[experimental] Ca (Im-3m, bcc (Ca-II), to simple cubic Ca-III): transition pressure = 32 GPa
[experimental] HgSe (cinnabar, to NaCl structure, tentatively indexed): transition pressure = 15.5 GPa
[experimental] NaMgF3 (perovskite (neighborite), to post-perovskite): transition pressure = 27 GPa
[experimental] KBr (Fm-3m, B1, to B2): transition pressure = 1.8 GPa
[experimental] NH4NO3 (solid, between phases I and II, 416.2 K): transition pressure = 0.1961 GPa
[experimental] HgTe0.85S0.15 (F-43m, sphalerite, to cinnabar type, onset; phases coexist up to 2.4 GPa): transition pressure = 1.6 GPa
[experimental] CdSe (polycrystal, approximate, resistance drop, 298 K): transition pressure = 2.5 GPa
[experimental] LiVO3 (tetrahedral chain structure, to LiNbO3 structure, on compression, after intermediate displacive transitions): transition pressure = 7.2 GPa